ZnO (along a, 300 K) | experimental | linear thermal expansion coefficient 4.75 10⁻⁶/K